Values from experiment

formula	Poisson's ratio (experimental)
ZnS (polycrystal, cubic, isotropic average from single-crystal data, 293 K)	0.31
U	0.24
Ir (Fm-3m, A1 (fcc))	0.262
Na0.62WO3 (cubic, Hill average of single-crystal elastic constants, 508 K)	0.264
Cu (polycrystal, hot rolled, 298 K)	0.33
BeO (ceramic, α, hexagonal, 99% pure, density 2.90 g/cm3, about 96% dense)	0.26
Al2O3 (R-3c, polycrystal, corundum, 298 K)	0.236
Si3N4 (ceramic, α, hexagonal)	0.24
Si3N4 (ceramic, hot-pressed, porosity below 0.1%)	0.218
Zn (293 K)	0.3
Nb (bcc)	0.397
Al2O3 (R-3c, ceramic, α (corundum), 99.9% pure)	0.22
BeO (P63mc, wurtzite, Hill average of single-crystal elastic constants, 298 K)	0.204
W (1273 K)	0.29
Se70Ge30 (amorphous, glass)	0.277
Be (polycrystal, vacuum hot-pressed, grade O-30)	0.1
ZnO (polycrystal, hexagonal, polycrystal average from single-crystal data, 293 K)	0.358
CaSO4 (anhydrite, isotropic polycrystalline average)	0.28
Cd (polycrystal)	0.29
In (tetragonal)	0.45
Mg1.8Fe0.2SiO4 (olivine, isotropic, derived from measured elastic moduli, 700 K)	0.252
Ti (α, close-packed hexagonal)	0.345
Si3N4 (ceramic, sintered, approximate typical value)	0.29
Ni (polycrystal, drawn rod)	0.309
H2O (P63/mmc, polycrystal, ice Ih, adiabatic, isotropic average of single-crystal elastic data, 257 K)	0.325
Sn (white)	0.33
Cu (fcc, 293 K)	0.34
NaAl11O17 (β-Al2O3)	0.25
U (polycrystal, α)	0.2087
Al2O3 (ceramic, commercial AD-995 alumina, specific gravity 3.84, not fully dense)	0.21
GeO2 (amorphous, glass)	0.214
Si3N4 (ceramic, hot-pressed engineering ceramic)	0.3